formula	static permittivity (lab-measured)
PCl5 (403 K)	4.1
CdTe (single-oscillator fit, 300 K)	9.4
SrTiO3 (film, at 1 GHz, approximate, epitaxial (100) composition-spread film on LaAlO3)	150
NaClO3 (P213, G0_3, at 1.6 MHz)	5.9
BaTiO3 (tetragonal, clamped (constant strain), along c, 296 K)	56
GdScO3 (amorphous, film, approximate; e-gun evaporated on n-Ge(100) at 300°C)	23
NaCl (Fm-3m, NaCl structure, at 1 kHz, 300 K)	5.894
SiO2 (amorphous, fused silica glass, at 1 kHz)	3.8
Ge (at 9.37 GHz, 9.0 ohm cm sample)	16.6
NaNbO3 (orthorhombic, along c, 298 K)	670
LiNbO3 (approximate, along c)	30
C (diamond)	5.67
BaTi4O9 (ceramic, at 1 GHz, approximate)	38
LiNbO3 (clamped, along c)	27.6
Ba3MgTa2O9 (ceramic, microwave, whispering gallery mode)	25
NdLaBaZnO5 (ceramic, at microwave frequency)	20.3